compound, source, resistivity [μΩ cm]
"CrB2 (P6/mmm, AlB2 type)", lab-measured, 84
Y (298 K), lab-measured, 53
"Ag (fcc, ideal (bulk) value)", lab-measured, 1.6
"Cr (conductivity, ideal phonon-limited part, 300 K)", lab-measured, 12.8